{"formula": "ZnTe (F-43m, sphalerite)", "source": "measured", "temperature slope of the gap [meV/K]": -0.41}
{"formula": "CdInSe2 (tetragonal (β), thermal gap, conductivity)", "source": "measured", "temperature slope of the gap [meV/K]": -0.103}
{"formula": "GaP (F-43m, zincblende, near room temperature, 298 K)", "source": "measured", "temperature slope of the gap [meV/K]": -0.357}
{"formula": "TiO2 (P42/mnm, rutile, direct forbidden edge, above 60 K)", "source": "measured", "temperature slope of the gap [meV/K]": 0.177}
{"formula": "MgO (approximate)", "source": "measured", "temperature slope of the gap [meV/K]": -1}
{"formula": "Gd2(MoO4)3 (paraelectric phase, above 432 K, optical absorption edge)", "source": "measured", "temperature slope of the gap [meV/K]": -0.86}
{"formula": "ZnS (β, 300 K)", "source": "measured", "temperature slope of the gap [meV/K]": -0.53}
{"formula": "InSb (zincblende)", "source": "measured", "temperature slope of the gap [meV/K]": -0.29}
{"formula": "Mg2Ge (Fm-3m, CaF2 type)", "source": "measured", "temperature slope of the gap [meV/K]": -0.18}
{"formula": "As2S5 (amorphous, optical (Tauc) gap, approximate, optical absorption, 80 to 300 K)", "source": "measured", "temperature slope of the gap [meV/K]": -0.67}
{"formula": "Se (amorphous, film, from absorption edge shift)", "source": "measured", "temperature slope of the gap [meV/K]": -0.97}
{"formula": "PbS (rock salt)", "source": "measured", "temperature slope of the gap [meV/K]": 0.5}